Q: What refractive index has been measured for Cu (at 800 nm)?
A: 0.17.

Q: What refractive index has been measured for NH4La(SeO4)2 (at 589 nm, middle principal value)?
A: 1.676.

Task: give the experimental result for Y2O3 (average index, visible).
Answer: refractive index 1.92

Task: give the experimental result for Te (film, approximate, for 10-15 um infrared).
Answer: refractive index 5

Q: What refractive index has been measured for MgF2 (film, antireflection coating layer)?
A: 1.38.

Task: give the experimental result for ZnO (at 3390 nm, hexagonal, in the basal plane).
Answer: refractive index 1.902

Q: What refractive index has been measured for CuAlSe2 (at 600 nm, in the basal plane)?
A: 2.656.

Q: What refractive index has been measured for Ca7(PO4)2(SiO4)2 (at 589 nm, nagelschmidtite, least principal value)?
A: 1.652.

Task: give the experimental result for Al2SiO5 (Pnnm, at 589 nm, andalusite, extrapolated to pure composition, least principal value).
Answer: refractive index 1.6325

Q: What refractive index has been measured for Na2Ti2O3(SiO3)2 (at 589 nm, middle principal value)?
A: 2.01.

Q: What refractive index has been measured for CoSO4(H2O)7 (at 589 nm, bieberite, least principal value)?
A: 1.4748.

Q: What refractive index has been measured for InAs (300 K)?
A: 3.51.